Laboratory data

Measurements on ZnSO4(H2O)7 (P212121, goslarite, 298 K) yield a standard entropy of 388.7 J/(mol K).

By experiment, one obtains for CoCr2O4 (298.15 K) a standard entropy of 126.4 J/(mol K).

By experiment, one obtains for Mn (alpha, 298 K) a standard entropy of 32 J/(mol K).

By experiment, one obtains for TlClO3 (298 K) a standard entropy of 169 J/(mol K).

Measurements on PbO (298 K) yield a standard entropy of 66.32 J/(mol K).

Measurements on Ag2S (acanthite, 298.15 K) yield a standard entropy of 142.84 J/(mol K).

By experiment, one obtains for In2S3 (298 K) a standard entropy of 164 J/(mol K).

Measurements on RuS2 (Pa-3, pyrite type, 298 K) yield a standard entropy of 54.4 J/(mol K).

Measurements on NiB (298 K) yield a standard entropy of 30.1 J/(mol K).

Measurements on MnBr2(H2O)4 yield a standard entropy of 291.6 J/(mol K).

By experiment, one obtains for Mg3Si4O10(OH)2 (talc, 298.15 K) a standard entropy of 261.24 J/(mol K).

By experiment, one obtains for MgO (periclase, 298 K) a standard entropy of 26.5 J/(mol K).

By experiment, one obtains for WO2 (298.15 K) a standard entropy of 50.54 J/(mol K).

By experiment, one obtains for BaSO4 (Pnma, barite, 298 K) a standard entropy of 132 J/(mol K).

By experiment, one obtains for B4C (298 K) a standard entropy of 27.143 J/(mol K).

By experiment, one obtains for Ru (298 K) a standard entropy of 29 J/(mol K).